Measured properties

[lab-measured] Pb (at 589 nm, bulk metal): extinction coefficient = 3.5
[lab-measured] InSb (at 1000 nm): extinction coefficient = 0.34
[lab-measured] Si (at 632.8 nm): extinction coefficient = 0.015
[lab-measured] InAs (at 43480 nm): extinction coefficient = 5.4
[lab-measured] PbTe (at 1240 nm): extinction coefficient = 2.2
[lab-measured] In (at 700 nm): extinction coefficient = 5.8
[lab-measured] CN0.4 (amorphous, film, at 310 nm, maximum; ion-beam deposited at 200 eV, 298 K): extinction coefficient = 0.62
[lab-measured] ZrO2 (film, at 250 nm): extinction coefficient = 0.006
[lab-measured] Pb (at 633 nm): extinction coefficient = 3.5
[lab-measured] Al (at 10000 nm, 300 K): extinction coefficient = 90
[lab-measured] As40S30Se30 (amorphous, film, at 632.8 nm, after halogen lamp exposure): extinction coefficient = 0.013
[lab-measured] TiN (at 600 nm): extinction coefficient = 2.8
[lab-measured] SiO2 (amorphous, at 68.88 nm, glass): extinction coefficient = 0.71
[lab-measured] PbS (at 250.5 nm): extinction coefficient = 2.1
[lab-measured] InSb (at 9000 nm, 300 K): extinction coefficient = 0.0019
[lab-measured] Cu (film, at 10800 nm): extinction coefficient = 64